Reported measurements

Experiments find that KH2Al3(SiO4)3 (muscovite) has a density of 2.85 g/cm³.
Experiment gives RuAsTe (P21/c, arsenopyrite type, 298 K) a density of 8.58 g/cm³.
Experiment gives ZrN (cubic, 298 K) a density of 7.09 g/cm³.
Experiments find that KSc(MoO4)2 (P-3m1) has a density of 3.21 g/cm³.
Experiments find that LaOCl has a density of 5.41 g/cm³.
Experiments find that CdSb (orthorhombic) has a density of 6.91 g/cm³.
Experiments find that Ca2B6O11(H2O)7 (P-1, meyerhofferite, calculated from X-ray cell) has a density of 2.116 g/cm³.
Experiment gives Fe2O3 (hematite) a density of 5.24 g/cm³.